As measured, Mo (cI2, 298 K) is found to have a unit cell of a = 3.15 Å.

LaAl2.4 (P6/mmm, AlB2 type) was studied experimentally, and its unit cell equals a = 4.48 Å, c = 4.35 Å.

As measured, Mn0.523Ni0.477 (Im-3m, bcc, 1018 K) is found to have a unit cell of a = 2.97 Å.

As measured, Na7Fe4(PO4)(P2O7)4 (P-421c) is found to have a unit cell of a = 14.11 Å, c = 6.38 Å.

As measured, AlAs (F-43m, zincblende, 298 K) is found to have a unit cell of a = 5.66 Å.

As measured, Li5Sn2 (R-3m) is found to have a unit cell of a = 4.74 Å, c = 19.85 Å.

As measured, Al3Nb (I4/mmm, D022) is found to have a unit cell of a = 3.84 Å, c = 8.61 Å.

As measured, NH4H2PO4 (orthorhombic, 143 K) is found to have a unit cell of a = 7.49 Å, b = 7.51 Å, c = 7.48 Å.

Nd2Ti3O9 (I4/mmm, powder, layered perovskite, quenched from 600 C) was studied experimentally, and its unit cell equals a = 3.83 Å, c = 24.36 Å.

Au0.75Cd0.10Zn0.15 (powder, α1, faulted L1_2-type) was studied experimentally, and its unit cell equals a = 4.05 Å, c = 4.1 Å.

As measured, Cs2AgNdCl6 (Fm-3m, elpasolite (cubic K2NaAlF6 type)) is found to have a unit cell of a = 10.85 Å.

ZnTe (300 K) was studied experimentally, and its unit cell equals a = 6.09 Å.

As measured, Na2ZnB3P2O11(OH)(H2O)0.67 (hexagonal) is found to have a unit cell of a = 11.94 Å, c = 12.36 Å.

K2Ti(IO3)6 (R-3) was studied experimentally, and its unit cell equals a = 11.27 Å, c = 11.35 Å.

As measured, Be2W (hP12) is found to have a unit cell of a = 4.45 Å.

Dy2Pd2O7 (Fd-3m, pyrochlore) was studied experimentally, and its unit cell equals a = 10.15 Å.

As measured, Cs3Sc2Br9 (P63/mmc, powder, Cs3Cr2Cl9 type) is found to have a unit cell of a = 7.68 Å, c = 19.26 Å.

SiO2 (α, hexagonal) was studied experimentally, and its unit cell equals a = 4.9 Å, c = 5.39 Å.

Hf2SC (211 MAX phase) was studied experimentally, and its unit cell equals a = 3.36 Å, c = 11.99 Å.

As measured, CaSiO3 (pseudowollastonite, synthetic, pseudohexagonal cell) is found to have a unit cell of a = 6.82 Å, c = 19.65 Å.

La7O6(BO3)(PO4)2 (monoclinic) was studied experimentally, and its unit cell equals a = 7.02 Å.

Ce2Ir3Sb4 (polycrystal, sintered sample) was studied experimentally, and its unit cell equals a = 16.18 Å, b = 4.56 Å, c = 10.96 Å.

Ba(Mn0.5U0.5)O3 ((NH4)3FeF6 type) was studied experimentally, and its unit cell equals a = 8.52 Å.

CuHo3GeS7 (hexagonal) was studied experimentally, and its unit cell equals a = 9.79 Å, c = 5.76 Å.

As measured, Co3BPO7 (monoclinic) is found to have a unit cell of a = 9.77 Å, b = 12.69 Å, c = 4.91 Å.

FeSb2 (marcasite type) was studied experimentally, and its unit cell equals a = 3.2 Å.

As measured, CdNb2O6 (columbite) is found to have a unit cell of a = 14.8 Å, b = 5.85 Å, c = 5.15 Å.

As measured, K2PdCl4 (tetragonal) is found to have a unit cell of c = 4.1 Å.

Hg3TeCl4 (orthorhombic, alternative cell setting) was studied experimentally, and its unit cell equals b = 11.91 Å, c = 12.47 Å.

As measured, TcAl6 (MnAl6 type) is found to have a unit cell of a = 6.59 Å, b = 7.63 Å, c = 9 Å.

MnSiO3 (rhodonite, triclinic cell) was studied experimentally, and its unit cell equals b = 12.2 Å, c = 6.7 Å.

Te (298 K) was studied experimentally, and its unit cell equals a = 4.45 Å, c = 5.93 Å.